Values from experiment

Pb3Sb8S15 (fülöppite) | experimental | monoclinic angle β 94.71 °
Fe11S12 (pyrrhotite-6C, monoclinic) | experimental | monoclinic angle β 90 °
CsGaS2 (RbFeS2 type) | experimental | monoclinic angle β 113.1 °
NH4HgCl2(SCN) | experimental | monoclinic angle β 92.827 °
ZnSeO3(H2O) (monoclinic) | experimental | monoclinic angle β 90.84 °
Sc(NO3)3(H2O)4 | experimental | monoclinic angle β 97.8 °
PrP5O14 (monoclinic I) | experimental | monoclinic angle β 89.58 °
Li4Zr(S2O7)4 | experimental | monoclinic angle β 107.84 °
WO2.72 (monoclinic) | experimental | monoclinic angle β 115.14 °
S (α-S9, monoclinic, 173 K) | experimental | monoclinic angle β 103.2 °
La3Re2O10 | experimental | monoclinic angle β 115.44 °
BaIn2P2 (monoclinic, 90 K) | experimental | monoclinic angle β 95.326 °
SrAlF4(OH)(H2O) (tikhonenkovite) | experimental | monoclinic angle β 102.7 °
Nd2Ni5B4 (cell setting with c 0.67648 nm, 298 K) | experimental | monoclinic angle β 125.69 °
HfS3 (monoclinic) | experimental | monoclinic angle β 98.4 °
Zr(SO4)2(H2O) (α) | experimental | monoclinic angle β 106 °